Reported measurements

Measurements on NaFe(AsO4)F (maxwellite) yield a monoclinic angle β of 115 °.

By experiment, one obtains for Ba2SnS4 (α, monoclinic) a monoclinic angle β of 113 °.

Measurements on Ga2S3 (α, monoclinic, ordered) yield a monoclinic angle β of 141 °.

Measurements on Na2CuF4 yield a monoclinic angle β of 88 °.

By experiment, one obtains for KAlP2O7 (monoclinic) a monoclinic angle β of 107 °.

Measurements on CaB3O4(OH)3(H2O) (colemanite, P21/a setting, 298 K) yield a monoclinic angle β of 110 °.

By experiment, one obtains for La3Pd23.25B7.93 a monoclinic angle β of 102 °.

By experiment, one obtains for Li2Te2O5 (α) a monoclinic angle β of 110 °.

By experiment, one obtains for KNaPt(CN)4(H2O)3 a monoclinic angle β of 115 °.

By experiment, one obtains for Na2CaMnFe(PO4)3 (alluaudite type) a monoclinic angle β of 115 °.

Measurements on Fe2Al9O7(SiO4)4(OH) (staurolite) yield a monoclinic angle β of 90 °.

Measurements on Cu9Si10O29(H2O)11 (apachite) yield a monoclinic angle β of 90 °.

By experiment, one obtains for CrH(SO4)2(H2O)7 a monoclinic angle β of 110 °.

Measurements on Cs3Cu8Se6 yield a monoclinic angle β of 106 °.

By experiment, one obtains for Pb9Sb8S21 (semseyite) a monoclinic angle β of 106 °.

By experiment, one obtains for Na2ZrSi4O11 (vlasovite, monoclinic, above 29 C) a monoclinic angle β of 100 °.